Measured properties

## RbI (298 K)
Measured results
formation enthalpy: -328.4 kJ/mol

## NaCl (Fm-3m, rock salt (B1), 298 K)
Measured results
formation enthalpy: -410.9 kJ/mol

## PdF2 (298.15 K)
Measured results
formation enthalpy: -468.6 kJ/mol

## Rb3F3(H2O)1
Measured results
formation enthalpy: -1960 kJ/mol

## MnCO3 (298 K)
Measured results
formation enthalpy: -918 kJ/mol

## CaCO3 (α (calcite), 298 K)
Measured results
formation enthalpy: -1208 kJ/mol

## AgBr (bromargyrite, 298 K)
Measured results
formation enthalpy: -100.4 kJ/mol

## NH4I (cubic, 298 K)
Measured results
formation enthalpy: -201.7 kJ/mol

## ZnSO4 (anhydrous, 298 K)
Measured results
formation enthalpy: -982.8 kJ/mol

## TaC0.982 (298 K)
Measured results
formation enthalpy: -141.2 kJ/mol

## MoO2 (298 K)
Measured results
formation enthalpy: -589.5 kJ/mol

## VOCl2 (298 K)
Measured results
formation enthalpy: -703 kJ/mol